Task: give the experimental result for LiInS2 (at 1600 nm, as-grown, least principal value).
Answer: refractive index 2.1115

Q: What refractive index has been measured for ZnAl2O4 (Fd-3m, at 589 nm, gahnite (spinel), natural mineral)?
A: 1.805.

Q: What refractive index has been measured for Y2O3 (film)?
A: 1.85.

Q: What refractive index has been measured for Ni (at 616 nm, 49.75° angle of incidence, magneto-optic measurement, 298 K)?
A: 1.76.

Task: give the experimental result for TiO2 (I41/amd, powder, anatase, pigment, average index).
Answer: refractive index 2.55

Task: give the experimental result for SiO2 (at 589 nm, cristobalite, single value).
Answer: refractive index 1.48

Task: give the experimental result for LiBr (at 589 nm, cubic, 298 K).
Answer: refractive index 1.783

Task: give the experimental result for Li2Na4Fe2Si12O30 (at 589 nm, emeleusite, greatest principal value).
Answer: refractive index 1.597

Task: give the experimental result for (NH4)2Mg(SO4)2(H2O)6 (P21/c, at 589 nm, boussingaultite, middle principal value).
Answer: refractive index 1.472

Q: What refractive index has been measured for CaFeSi2O6 (at 589 nm, hedenbergite, middle principal value)?
A: 1.727.

Q: What refractive index has been measured for Y3Al5O12 (at 2100 nm, Ho3+ doped)?
A: 1.83.

Q: What refractive index has been measured for SiO2 (at 336564 nm, quartz, at 29.712 cm-1)?
A: 2.132.

Task: give the experimental result for Fe2(TeO3)3(H2O)2 (P-1, at 589 nm, emmonsite, middle principal value).
Answer: refractive index 2.09

Task: give the experimental result for Al2O3 (at 589 nm, sapphire, approximate).
Answer: refractive index 1.77

Q: What refractive index has been measured for Si (at 10000 nm, 298 K)?
A: 3.42.

Q: What refractive index has been measured for ZrSiO4 (at 633 nm)?
A: 1.921.

Q: What refractive index has been measured for Na0.44Ca0.56Al1.56Si2.44O8 (at 589 nm, labradorite, greatest principal value)?
A: 1.564.

Q: What refractive index has been measured for SiO2 (amorphous, at 148170 nm)?
A: 1.9589.

Task: give the experimental result for Al2O3 (at 589 nm, corundum, least principal value).
Answer: refractive index 1.761

Q: What refractive index has been measured for BaB2O4 (at 632.8 nm, in the basal plane)?
A: 1.668.

Task: give the experimental result for K2Pb(SO4)2 (at 589 nm, palmierite).
Answer: refractive index 1.712

Q: What refractive index has been measured for CdCr2S4 (polycrystal, at 633 nm, hot-pressed)?
A: 3.57.

Q: What refractive index has been measured for LiYF4 (I41/a, at 1060 nm, scheelite, Nd-doped laser crystal, in the basal plane)?
A: 1.4481.

Q: What refractive index has been measured for KF (at 1400 nm)?
A: 1.35.

Q: What refractive index has been measured for NaCl (Fm-3m, at 486.1 nm, rock salt, 291 K)?
A: 1.5534.

Q: What refractive index has been measured for Mg(OH)2 (293 K)?
A: 1.562.

Task: give the experimental result for MgO (polycrystal, approximate, over main infrared transmission range).
Answer: refractive index 1.65

Task: give the experimental result for PbSO3 (at 589 nm, scotlandite, least principal value).
Answer: refractive index 2.035

Q: What refractive index has been measured for GaAs (at 400 nm, 300 K)?
A: 4.149.

Q: What refractive index has been measured for Cu (at 650 nm, bulk)?
A: 0.1074.

Q: What refractive index has been measured for CdTe (F-43m, at 1435 nm, zincblende)?
A: 2.748.

Task: give the experimental result for As2S3 (at 671 nm, orpiment, middle principal value).
Answer: refractive index 2.81